Reported measurements

Ge by measurement -> electron mobility 3960 cm²/(V s)
GaN (film, 9e+16 carriers per cm³, undoped n-type, as-grown by MOCVD on sapphire, Hall, 298 K) by measurement -> electron mobility 107 cm²/(V s)